## CaKFe4As4 (P4/mmm, 1144 type, tetragonal)
Experimental results
unit cell: a = 3.87 Å, c = 12.82 Å

## EuB5.93C0.07
Experimental results
unit cell: a = 4.18 Å

## Rh50Al44Cu6 (Pm-3m, CsCl-type B2)
Experimental results
unit cell: a = 2.97 Å

## Nb3Ga (cubic)
Experimental results
unit cell: a = 5.17 Å